Researchers measured Ni (293 to 373 K) and found that its thermal conductivity is 92 W/(m K).
When GaAs (doped, 298 K) is measured, the thermal conductivity is 44 W/(m K).
When CrSi2 (thermoelectric material) is measured, the thermal conductivity is 10 W/(m K).
When B (373 K) is measured, the thermal conductivity is 19 W/(m K).
When (PbS)1.18(TiS2)2 (ceramic, misfit layer, lattice part, n-type, spark plasma sintered, 775 K) is measured, the thermal conductivity is 1.1 W/(m K).
When YAl3(BO3)4 (R32, along c) is measured, the thermal conductivity is 12 W/(m K).
When LiF (Fm-3m, NaCl structure, 298 K) is measured, the thermal conductivity is 14 W/(m K).
When Fe (Armco iron, 773 K) is measured, the thermal conductivity is 42 W/(m K).
When K (293 K) is measured, the thermal conductivity is 103 W/(m K).
Researchers measured C (Fd-3m, diamond, type I, approximate, 298 K) and found that its thermal conductivity is 950 W/(m K).
Researchers measured Li (Im-3m, bcc) and found that its thermal conductivity is 84 W/(m K).
When Ag (298 K) is measured, the thermal conductivity is 418 W/(m K).
When NaCl (250 K) is measured, the thermal conductivity is 8 W/(m K).
When UO2 (ceramic, 95% dense, 1273 K) is measured, the thermal conductivity is 2.8 W/(m K).
Researchers measured CaCO3 (calcite, in the basal plane) and found that its thermal conductivity is 4.6 W/(m K).
Researchers measured Ga2O3 (C2/m, polycrystal, β, intrinsic value from thickness-dependent films grown on GaN) and found that its thermal conductivity is 8.8 W/(m K).
Researchers measured Li (high purity, 100 K) and found that its thermal conductivity is 100 W/(m K).
Researchers measured SiO2 (quartz, in the basal plane, 298 K) and found that its thermal conductivity is 5.4 W/(m K).
Researchers measured Al2O3 (ceramic, 99.6% Al2O3 substrate, 293 K) and found that its thermal conductivity is 35 W/(m K).
When HfN (673 K) is measured, the thermal conductivity is 20 W/(m K).
Researchers measured Al2O3 (R-3c, ceramic, α, >99.9% pure, 298 K) and found that its thermal conductivity is 39 W/(m K).
Researchers measured MgAl2O4 (ceramic, spinel) and found that its thermal conductivity is 12 W/(m K).
When Nb (298 K) is measured, the thermal conductivity is 45 W/(m K).
When Sc (polycrystal, hexagonal, 298 K) is measured, the thermal conductivity is 15 W/(m K).
Researchers measured Tl9BiTe6 (tetragonal, 298 K) and found that its thermal conductivity is 0.5 W/(m K).
Researchers measured TaC (fcc) and found that its thermal conductivity is 22 W/(m K).
When Cr5Si3 (293 K) is measured, the thermal conductivity is 11 W/(m K).
Researchers measured KGd(WO4)2 (monoclinic, along [001]) and found that its thermal conductivity is 3.5 W/(m K).
When C (diamond) is measured, the thermal conductivity is 800 W/(m K).
Researchers measured AlN (ceramic, sintered 24 h at 1900 C with Y2O3, grain boundary phase eliminated, 0.04 wt% O, 293 K) and found that its thermal conductivity is 254 W/(m K).
Researchers measured Be (P63/mmc, polycrystal, hcp, sintered powder, 473 K) and found that its thermal conductivity is 163 W/(m K).
When Mg2Al4Si5O18 (ceramic, cordierite, sample density 2.53 g/cm3, 298 K) is measured, the thermal conductivity is 3 W/(m K).